Laboratory data

## Ca2ZnSi2O7 (P-421m, at 589 nm, hardystonite, along c)
Experimental results
refractive index: 1.657

## ZnS (nominal, over 0.4-20 um)
Experimental results
refractive index: 2.35

## KAlSi2O6 (at 589 nm, leucite, both rays, to two decimals)
Experimental results
refractive index: 1.51

## CaF2
Experimental results
refractive index: 1.45

## C (Fd-3m, at 10000 nm, diamond)
Experimental results
refractive index: 2.3756

## As50Se50 (amorphous, film, at 632.8 nm, before light exposure)
Experimental results
refractive index: 2.874

## CaSi2B2O8 (at 589 nm, danburite, middle principal value)
Experimental results
refractive index: 1.63

## RbIn(SO4)2(H2O)12 (at 589 nm, alum)
Experimental results
refractive index: 1.4638

## KH2PO4 (at 632.816 nm, relative to air, in the basal plane, 298 K)
Experimental results
refractive index: 1.5074

## LaBGeO5 (at 1152.4 nm, undoped, along c, 296 K)
Experimental results
refractive index: 1.8391

## KAlSi3O8 (at 589 nm, adularia, natural, 92.8 mol% Or, 6.6% Ab, greatest principal value)
Experimental results
refractive index: 1.525

## Si3N4 (P63, polycrystal, β, in the basal plane)
Experimental results
refractive index: 2.02